| formula | reflectance [%], lab-measured |
|---|---|
| InP (at 206.6 nm, calculated from measured dielectric function) | 46.1 |
| TlAsS2 (P21/c, lorandite, green light) | 29 |
| Fe2O3 (R-3c, at 470 nm, hematite, along c) | 28 |
| PtS (at 650 nm, cooperite) | 36.5 |
| Ta (at 8000 nm) | 93.8 |
| Ag3AuTe2 (at 640 nm, petzite) | 33.3 |
| Be3Al2Si6O18 (at 22000 nm, beryl, natural crystal, Nerchinsk, along c) | 59.3 |
| Sb2S3 (at 540 nm, stibnite, maximum) | 48 |
| Cu6SnWS8 (at 400 nm, kiddcreekite) | 22.7 |
| Ca5(PO4)3F (at 22000 nm, apatite, in the basal plane) | 3.63 |
| Ag (film, at 589 nm, evaporated on quartz, 293 K) | 95 |
| Rh (at 9000 nm, polished surface) | 95 |
| Cu (at 260 nm) | 35.5 |
| V (at 10000 nm, vacuum arc-melted, polished, rms roughness 0.17 um, 298 K) | 94.8 |
| PbMoO4 (at 530 nm, wulfenite, along c) | 16.5 |
| Ir (polycrystal, at 1000 nm, fcc, polished) | 77.6 |
| Te (at 2000 nm) | 52 |
| Al (at 450 nm, polished, fresh surface) | 92.2 |
| Cd (P63/mmc, at 474 nm, close-packed hexagonal) | 74 |
| Cu (at 546 nm, native copper, polished native mineral, in air) | 64.6 |
| Rh (at 2000 nm) | 90 |
| Bi2S3 (at 370 nm, bismuthinite, natural mineral, unpolarised, mean of many measurements) | 40.7 |
| Ni (at 589.3 nm, derived from measured optical constants) | 62 |
| Pd (at 200 nm, smooth surface, 298 K) | 30 |
| Cu (film, at 1500 nm, freshly evaporated opaque film) | 98.5 |
| Cu3AsS4 (Pmn21, enargite, green light, greatest principal value) | 28.5 |
| AsSbS3 (P21/c, at 580 nm, getchellite, R2, higher of two polarisations) | 28.6 |
| Sb2S2O (kermesite, rounded value) | 25 |
| FeS2 (at 589 nm, pyrite, natural mineral) | 55.4 |
| FeAl2 (at 505 nm) | 46.4 |
| InAs (F-43m, at 206.6 nm, zincblende, derived from measured dielectric function) | 44.8 |
| Ni11As8 (at 600 nm, maucherite, in air, unpolarised, mean over grains) | 52.4 |